Values from experiment

compound & method & isomer shift [mm/s] \\
\hline
Au (relative to 197Pt in Pt metal source, for Au, 4.2 K) & experiment & -1.22 \\
LiFePO4 (triphylite, against alpha-iron, natural mineral, high-spin Fe(II), for Fe) & experiment & 1.236 \\
SnO (black, tetragonal, relative to alpha-Sn, for Sn) & experiment & 0.71 \\
Ce1.117Fe4B4 (relative to α-Fe, for Fe, 300 K) & experiment & 0.01 \\
TeF4 (relative to 125I/Cu source, for Te, 80 K) & experiment & 0.4 \\
Ir (193Ir 139 keV line, against 193Os/Os source, for Ir, 4.2 K) & experiment & 0.019 \\
BaRuO4(H2O) (relative to Ru metal, for Ru, 4.2 K) & experiment & 0.38 \\
NaMg1.6Fe1.4Al6(BO3)3Si6O18(OH)4 (R3m, tourmaline (dravite-schorl), against Fe metal; Fe2+ at Y site, doublet of 30.4% area, for Fe, 298 K) & experiment & 1.063 \\
Na5Fe(CN)5SO3(H2O)9 (relative to metallic Fe, for Fe, 298 K) & experiment & 0.01 \\
CoTiO3 (relative to Fe; Fe probe in CoTiO3, for Fe, 4.2 K) & experiment & 1.2 \\
Cu3(Fe(CN)6)2 (relative to iron metal, for Fe, 80 K) & experiment & -0.137 \\
FeI2 (relative to Fe metal, for Fe, 78 K) & experiment & 0.993 \\
Ti (dilute 57Fe impurity in host metal, relative to metallic iron, for Fe, 298 K) & experiment & -0.041 \\
Li0.60Fe2.30Sb0.11O4 (spinel, relative to BaSn(Sb)O3 at 100 K, for Sb, 100 K) & experiment & -0.2 \\
Ni0.8Fe0.2H0.152 (fcc, relative to 57Co in Rh source at 4.2 K, for Fe, 4.2 K) & experiment & -0.08 \\
ZnTe (relative to I-125 in Cu source, for Te) & experiment & 0.1 \\
Ag3Fe(CN)6 (relative to iron metal, for Fe, 298 K) & experiment & -0.147 \\
TmFe4B (against alpha-Fe, 2c site, for Fe, 77 K) & experiment & -0.07 \\
K2PtCl4 (relative to platinum metal, for Pt, 4.2 K) & experiment & 0.85 \\
KFeF4 (relative to Pd(57Co) at liquid N2 temperature, for Fe, 300 K) & experiment & 0.138 \\
Co0.1Fe0.9Cr2S4 (Fd-3m, cubic spinel, relative to Fe metal, for Fe, 298 K) & experiment & 0.58 \\
Pd3Sn (119Sn, against BaSnO3 at 77 K, for Sn) & experiment & 1.571 \\
SmF2 (relative to SmF3 (0.0 mm/s), for Sm) & experiment & -0.9 \\
SbCl3 (relative to SnO2 (or CaSnO3) source, source also at 80 K, for Sb, 80 K) & experiment & -13.8 \\
CsNO3 (relative to BaAl4, converted from 133Ba/CaF2 reference via CsCl, for Cs, 4.2 K) & experiment & -0.32 \\
Ho1.162Fe4B4 (relative to α-Fe, for Fe, 300 K) & experiment & 0.037 \\
Fe2F5(H2O)7 (Fe2+ in Fe(OH2)6 octahedra, relative to metallic iron at RT, for Fe, 297 K) & experiment & 1.215 \\
ICl (129I, relative to ZnTe source, for I, 80 K) & experiment & 1.73 \\
CePt2 (130 keV transition, relative to Pt metal, for Pt, 4.2 K) & experiment & -1.61 \\
Eu2O3 (powder, monoclinic, vs EuF3, for Eu, 298 K) & experiment & 1.03 \\
Sn0.56NbS2 (relative to beta-Sn, for Sn, 298 K) & experiment & 1.06 \\
FeGa2O4 (Fd-3m, partly inverse spinel, relative to sodium nitroprusside, Fe2+ on A sites, for Fe) & experiment & 1.09 \\